Researchers measured CrPO4(H2O)6 (at 589 nm, triclinic, greatest principal value) and found that its refractive index is 1.599.

When CoF2(HF)5(H2O)6 (at 589 nm, along c) is measured, the refractive index is 1.399.

Researchers measured Na6Si2O7(H2O)11 (at 589 nm, least principal value) and found that its refractive index is 1.504.

Researchers measured La2(CO3)3(H2O)9 (at 589 nm, lanthanite, middle principal value) and found that its refractive index is 1.587.

Researchers measured As2Se3 (amorphous, at 1550 nm, annealed glass) and found that its refractive index is 2.83.

When Na3K(AlSiO4)4 (P63, at 589 nm, nepheline, along c) is measured, the refractive index is 1.533.

Researchers measured InAs (at 3500 nm) and found that its refractive index is 3.523.

Researchers measured BaCe(CO3)2F (at 589 nm, huanghoite, natural mineral, Ce about half of the rare earths, in the basal plane) and found that its refractive index is 1.766.

Researchers measured Fe4(PO4)3(OH)3(H2O)12 (at 589 nm, cacoxenite, least principal value) and found that its refractive index is 1.58.

When LiClO3 (at 589 nm, orthorhombic, greatest principal value) is measured, the refractive index is 1.64.

When CaSO4 (at 589 nm, anhydrite III, middle principal value) is measured, the refractive index is 1.495.

When Al2O3 (at 1000 nm, sapphire) is measured, the refractive index is 1.755.

When HAu(CN)2 (at 589 nm, least principal value) is measured, the refractive index is 1.95.

When K2ZrSi3O9 (at 589 nm, wadeite, natural mineral, minor Ti and Na, in the basal plane) is measured, the refractive index is 1.627.

When Ca5(AsO4)3(OH) (at 589 nm, johnbaumite, natural mineral, in the basal plane) is measured, the refractive index is 1.687.

Researchers measured Al0.03Ga0.97As and found that its refractive index is 3.61.

Researchers measured Cs2Ce(SO4)3(H2O)3 (P2221, orthorhombic, least principal value) and found that its refractive index is 1.642.

When (CaSiO3)(CaCO3)(CaSO4)(H2O)15 (at 589 nm, thaumasite, relative to air, in the basal plane) is measured, the refractive index is 1.519.

When As28Se72 (amorphous, film, at 632.8 nm, after halogen lamp exposure) is measured, the refractive index is 3.047.

Researchers measured H4Ca2AsO4BO4 (at 589 nm, in the basal plane) and found that its refractive index is 1.662.

Researchers measured BiAsO4 (P21/c, at 589 nm, rooseveltite) and found that its refractive index is 2.2.

Researchers measured Al0.804Ga0.196As (at 399.9 nm, pseudo-optical function, no surface overlayer correction) and found that its refractive index is 4.155.

When (UO2)3(SO4)2(OH)2(H2O)8 (at 589 nm, zippeite, monoclinic) is measured, the refractive index is 1.717.

When PbS2O6(H2O)4 (at 672 nm, rhombohedral, in the basal plane) is measured, the refractive index is 1.6303.